Researchers measured Mg2Ge (Fm-3m, fluorite, highest measured value) and found that its hole mobility is 106 cm²/(V s).

When GaAs (8e+19 carriers per cm³, Zn-implanted, p-type, degenerate, Hall, 300 K) is measured, the hole mobility is 45 cm²/(V s).

When CdS (P63mc, wurtzite, 300 K) is measured, the hole mobility is 40 cm²/(V s).

When ZnO (film, 1.3e+18 carriers per cm³, p-type, Sb-doped, MBE film on Si(100), Hall, 298 K) is measured, the hole mobility is 20 cm²/(V s).

When C (Fd-3m, film, 3.7e+19 carriers per cm³, diamond, B-doped polycrystalline CVD film, Hall) is measured, the hole mobility is 0.89 cm²/(V s).

Researchers measured ZnSb (298 K) and found that its hole mobility is 300 cm²/(V s).

Researchers measured SnS (orthorhombic, 300 K) and found that its hole mobility is 65 cm²/(V s).

Researchers measured In0.53Ga0.47As (bulk, not two-dimensional gas, 300 K) and found that its hole mobility is 300 cm²/(V s).

Researchers measured Bi2Te3 (R-3m, trigonal) and found that its hole mobility is 600 cm²/(V s).

When Si (low field, intrinsic or lightly doped, 300 K) is measured, the hole mobility is 500 cm²/(V s).

When SiC (P63mc, 5.2e+14 carriers per cm³, 6H, p-type, boron-doped, before irradiation, 298 K) is measured, the hole mobility is 46 cm²/(V s).

Researchers measured GaSb (F-43m, cubic ZnS, heavy holes, 300 K) and found that its hole mobility is 700 cm²/(V s).